Experimental results

[experimental] Ni46.8Al53.2 (Pm-3m, B2, for Ni, 1050 to 1500 K): diffusion prefactor D0 = 0.23 cm²/s
[experimental] Nb0.10U0.90 (polycrystal, for U, 1073 to 1313 K): diffusion prefactor D0 = 0.000166 cm²/s
[experimental] Ge (for Sb): diffusion prefactor D0 = 10 cm²/s
[experimental] SiO2 (amorphous, film, Ga2O3 vapor source, H2+N2+H2O ambient, for Ga): diffusion prefactor D0 = 104000 cm²/s